Task: give the experimental result for AlAs ((100) face, n-type, MBE-grown (3x2) starting surface, with Al).
Answer: Schottky barrier for electrons 0.85 eV

Q: What Schottky barrier for electrons has been measured for Si ((100) face, 30 s wet etched, effective barrier, ideality factor 2.0, with Au, 298 K)?
A: 0.71 eV.

Task: give the experimental result for ZnO ((0001) face, low-defect crystal, remote oxygen plasma, vacuum unbroken, ideality factor 1.2, with Au).
Answer: Schottky barrier for electrons 0.81 eV

Q: What Schottky barrier for electrons has been measured for InP ((110) face, n-type, clean UHV-cleaved surface, with Au)?
A: 0.42 eV.

Q: What Schottky barrier for electrons has been measured for AlAs (vacuum-cleaved surface, with Pt, 298 K)?
A: 1 eV.

Q: What Schottky barrier for electrons has been measured for ZnO ((000-1) face, chemically cleaned, air exposed, with Ag)?
A: 0.8 eV.

Task: give the experimental result for GaAs (vacuum-cleaved surface, with Pt, 298 K).
Answer: Schottky barrier for electrons 0.86 eV

Task: give the experimental result for GaAs (laterally homogeneous contact, image-force corrected, with Ti).
Answer: Schottky barrier for electrons 0.87 eV